formula, source, cohesive energy [eV per atom]
Ni (sublimation energy), measured, 4.4
B (sublimation energy), measured, 6
Mo (heat of vaporisation to atoms), measured, 6.8
"Mg (heat of sublimation at 298 K, 298 K)", measured, 1.6
ThO2, measured, 8
"Te (heat of sublimation at 298 K, 298 K)", measured, 2
Th (sublimation enthalpy), measured, 6
Ti, measured, 4.8
"W (bcc, sublimation enthalpy, 298 K)", measured, 8.7
U (0 K), measured, 5.4
MoBr4, measured, 2.9
"MoO2 (monoclinic, 0 K)", measured, 6